Measured properties

Measurements on SiC (ceramic, pressureless sintered, 3.10 g/cm3) yield a Young's modulus of 418 GPa.
Measurements on Si3N4 (whisker, representative value) yield a Young's modulus of 310 GPa.
Measurements on Zr yield a Young's modulus of 99.284 GPa.
Measurements on Ag (Fm-3m, fcc) yield a Young's modulus of 81.1 GPa.
Measurements on Sr yield a Young's modulus of 11.8 GPa.
Measurements on Bi2Te3 (film, c-axis oriented, granular, deposited at 300 C) yield a Young's modulus of 62.5 GPa.
Measurements on Al2O3 (ceramic, density 3.60 g/cm3, not fully dense) yield a Young's modulus of 380 GPa.
Measurements on TiAl (P4/mmm, polycrystal, L1_0 (gamma), single-phase, composition off-stoichiometric, as extruded, 1073 K) yield a Young's modulus of 133.8 GPa.
Measurements on Co (polycrystal, cast, 99.3% Co) yield a Young's modulus of 206.84 GPa.
Measurements on SiC (ceramic, commercial NC203 ceramic) yield a Young's modulus of 435 GPa.
By experiment, one obtains for ZrN (cubic) a Young's modulus of 500 GPa.
Measurements on Ge0.1Se0.9 (amorphous) yield a Young's modulus of 12 GPa.
By experiment, one obtains for Mg (hcp, along c) a Young's modulus of 51.4 GPa.
Measurements on ZrC (polycrystal, cubic, polycrystal average from single-crystal data, 293 K) yield a Young's modulus of 407 GPa.
Measurements on Zr0.9Y0.2O2.1 (cubic, dynamic modulus, along [101], 298 K) yield a Young's modulus of 210 GPa.
Measurements on P (black phosphorus, few-layer, along armchair) yield a Young's modulus of 35.1 GPa.
Measurements on C (film, diamond, polycrystalline HFACVD film on Si, higher of two distinct values, few valid indents, indenter blunting, nanoindentation) yield a Young's modulus of 1070 GPa.
Measurements on TiB2 (ceramic, hot-pressed at 1800 °C, 2 N peak load) yield a Young's modulus of 497 GPa.
By experiment, one obtains for Ca (Fm-3m, fcc, annealed, 300 K) a Young's modulus of 19.6 GPa.
Measurements on Al2O3 (R-3c, α, sapphire, along 45° to c) yield a Young's modulus of 352 GPa.
By experiment, one obtains for SiC (298 K) a Young's modulus of 345 GPa.
Measurements on CrN (Fm-3m, film, B1 NaCl structure, dc magnetron sputtered, poorly crystalline) yield a Young's modulus of 225 GPa.
By experiment, one obtains for Ge33As12Se55 (amorphous) a Young's modulus of 22.067 GPa.
Measurements on W (bcc) yield a Young's modulus of 393 GPa.
Measurements on Cu (293 K) yield a Young's modulus of 112.77 GPa.
Measurements on Ta (polycrystal, bcc, recrystallized, 99.95 wt%) yield a Young's modulus of 179 GPa.
Measurements on SiC (ceramic, spark plasma sintered with B and C additives, bulk density 3.18 g/cm3) yield a Young's modulus of 510 GPa.
Measurements on Ti (commercially pure, grade 2, 298 K) yield a Young's modulus of 102 GPa.
Measurements on Mo (annealed wire, 0.1 cm diameter) yield a Young's modulus of 317 GPa.
Measurements on TiZrVNbC4 (Fm-3m, rock-salt) yield a Young's modulus of 460.4 GPa.
By experiment, one obtains for MgAl2O4 (spinel, from single-crystal elastic compliances, along [111], 298 K) a Young's modulus of 365 GPa.
Measurements on H2O (ice, polycrystal average from single-crystal values) yield a Young's modulus of 9.65 GPa.